Reported measurements

- Al2Si2O5(OH)4 (P1, kaolinite, calculated from X-ray cell): density (experimental) 2.594 g/cm³
- Sn (white tin, β): density (experimental) 7.29 g/cm³
- CdGa2S4 (I-4, defect chalcopyrite): density (experimental) 4.03 g/cm³
- CsH (cubic, 298 K): density (experimental) 3.42 g/cm³